compound	standard entropy (lab-measured) [cal/(mol K)]
Ca2Pb (298 K)	25.2